In the laboratory, Hg (α, empirical, from tunnelling or Tc measurements) shows an electron–phonon coupling constant of 1.6.

In the laboratory, Cu (empirical, from tunnelling, Tc and specific heat) shows an electron–phonon coupling constant of 0.14.

According to lab measurements, Nb (without spin-fluctuation correction, tunnelling) has an electron–phonon coupling constant of 1.04.

According to lab measurements, Mo0.9Re0.1 (Im-3m, bcc, McMillan) has an electron–phonon coupling constant of 0.51.

According to lab measurements, Pb0.45Bi0.55 (amorphous) has an electron–phonon coupling constant of 2.6.

According to lab measurements, Mo6Se8 (ceramic, Chevrel phase, approximate, modified McMillan equation with mu* = 0.1, nominal Mo6.3Se8 sample, McMillan) has an electron–phonon coupling constant of 0.8.

According to lab measurements, La (α) has an electron–phonon coupling constant of 0.76.

According to lab measurements, Nb0.1Mo0.9 (bcc, from Tc and Debye temperature, mu* = 0.13 assumed, McMillan) has an electron–phonon coupling constant of 0.36.